composition & method & unit cell \\
\hline
NaNdTiO4 (tetragonal) & experiment & a = 3.76 Å, c = 12.79 Å \\
LaOCuS (P4/nmm) & experiment & a = 3.999 Å, c = 8.53 Å \\
BaTi0.95Ge0.05O3 (P4mm, ceramic, tetragonal perovskite) & experiment & a = 3.994 Å, c = 4.036 Å \\
RbAlSiO4 (Icmm type) & experiment & b = 5.337 Å \\
BaO (Fm-3m, rock salt) & experiment & a = 5.523 Å \\
Ru (P63/mmc, hcp (A3), 293 K) & experiment & a = 2.705 Å, c = 4.281 Å \\
HfC0.96 (prepared from oxide, possibly impure) & experiment & a = 4.62 Å \\
W (β, cubic) & experiment & a = 5.04 Å \\
GdScO3 (orthorhombic perovskite) & experiment & a = 5.45 Å, b = 5.75 Å, c = 7.93 Å \\
Ag2CdSnSe4 (orthorhombic) & experiment & a = 4.263 Å \\
(NH4)6Sb4F12(SO4)3 (P3, trigonal, 298 K) & experiment & a = 17.104 Å, c = 7.543 Å \\
SnMo6S8 (R-3, rhombohedral, hexagonal axes) & experiment & a = 9.19 Å, c = 11.34 Å \\
BaPuO3 (perovskite, cubic or pseudocubic cell) & experiment & a = 4.39 Å \\
Li2S (Fm-3m, fluorite) & experiment & a = 5.719 Å \\
Ni5Zn21 (Γ, cI52) & experiment & a = 8.93 Å \\
Co2NbSn (Fm-3m, L2_1) & experiment & a = 6.153 Å \\
HfS2 (P-3m1, CdI2 type) & experiment & a = 3.632 Å \\
V2GaC (211 MAX phase) & experiment & a = 2.93 Å, c = 12.84 Å \\
Tb2Ru2O7 (Fd-3m, pyrochlore) & experiment & a = 10.2 Å \\
MnSi (P213, powder, B20, 298 K) & experiment & a = 4.558 Å \\
CuAlSe2 (I-42d, chalcopyrite) & experiment & a = 5.604 Å, c = 10.977 Å \\
MgEr (Pm-3m, CsCl type) & experiment & a = 3.756 Å \\
LaSi2 (I41/amd, ThSi2 type, along a) & experiment & a = 4.295 Å \\
Tl2Ba2CuO6 (I4/mmm, O6+delta) & experiment & a = 3.866 Å, c = 23.239 Å \\